## Co2SiO4 (isotropic, derived from measured elastic moduli, 400 K)
Experimental results
Poisson's ratio: 0.316

## BeO (ceramic, 99.5% BeO, density 2.87 g/cm3)
Experimental results
Poisson's ratio: 0.26

## Al2O3 (ceramic, grain size 10-12 microns)
Experimental results
Poisson's ratio: 0.22

## W (polycrystal, bcc, cast, 2870 K)
Experimental results
Poisson's ratio: 0.292

## MgF2 (P42/mnm, rutile)
Experimental results
Poisson's ratio: 0.26

## C (amorphous, film, amorphous diamond-like carbon)
Experimental results
Poisson's ratio: 0.17

## Cu (cold-drawn)
Experimental results
Poisson's ratio: 0.35

## GaAs (F-43m)
Experimental results
Poisson's ratio: 0.25

## Si3N4 (amorphous, film, PECVD)
Experimental results
Poisson's ratio: 0.253

## Zr0.85Y0.15O1.925 (Fm-3m, polycrystal, fluorite, 298 K)
Experimental results
Poisson's ratio: 0.31

## ZrC (ceramic, cubic, polycrystal average computed from measured single-crystal data, 293 K)
Experimental results
Poisson's ratio: 0.196

## Pr (α, 298 K)
Experimental results
Poisson's ratio: 0.281

## SnS
Experimental results
Poisson's ratio: 0.37

## TiC
Experimental results
Poisson's ratio: 0.191

## MgF2
Experimental results
Poisson's ratio: 0.27

## Al2O3 (R-3c, ceramic, α (corundum), 99.9% pure)
Experimental results
Poisson's ratio: 0.23